Si (film, single-crystal SOI layer, 3 um thick, P-doped 1.0e18 cm-3, 300 K) by measurement -> thermal conductivity 121 W/(m K)
Pt by measurement -> thermal conductivity 72.8 W/(m K)
LiH (700 K) by measurement -> thermal conductivity 4.7 W/(m K)
Cu (oxygen-free copper, RRR about 100, 200 K) by measurement -> thermal conductivity 407 W/(m K)
Fe (Im-3m, bcc, 293 K) by measurement -> thermal conductivity 73.2 W/(m K)
ZrSiO4 (zircon, 1273 K) by measurement -> thermal conductivity 3.7 W/(m K)
W (Im-3m, bcc, 1200 K) by measurement -> thermal conductivity 115 W/(m K)
Ag (polycrystal, 99.90 wt% min purity) by measurement -> thermal conductivity 419 W/(m K)
AgSbS2 (298 K) by measurement -> thermal conductivity 0.5 W/(m K)
Bi0.87Sb0.13 (film, n-type thin film) by measurement -> thermal conductivity 3.1 W/(m K)
Si3N4 by measurement -> thermal conductivity 18.5 W/(m K)
Co (polycrystal, 600 K) by measurement -> thermal conductivity 67 W/(m K)
CdTe (polycrystal, 273 K) by measurement -> thermal conductivity 4.18 W/(m K)
TiC by measurement -> thermal conductivity 36 W/(m K)
Al (673 K) by measurement -> thermal conductivity 230.3 W/(m K)
Ga (along a, 80 K) by measurement -> thermal conductivity 50 W/(m K)
C (graphite, highly oriented pyrolytic graphite, along c) by measurement -> thermal conductivity 8 W/(m K)
CaF2 (Fm-3m, fluorite, 273 K) by measurement -> thermal conductivity 10 W/(m K)
Bi2Te3 (polycrystal, trigonal, 298 K) by measurement -> thermal conductivity 3 W/(m K)
BN (ceramic, hot-pressed, parallel to pressing direction, 373 K) by measurement -> thermal conductivity 17 W/(m K)
ThO2 (ceramic, corrected to zero porosity, 1473 K) by measurement -> thermal conductivity 2.507 W/(m K)
KCr(SO4)2(H2O)12 (alum, 83 K) by measurement -> thermal conductivity 1.3 W/(m K)
Pt0.899Ir0.101 (cold-worked, 300 K) by measurement -> thermal conductivity 30 W/(m K)
Al6Si2O13 (ceramic, mullite, 0% porosity, 1273 K) by measurement -> thermal conductivity 3.8 W/(m K)